ZnO (powder, pigment average) | measured | refractive index 2.01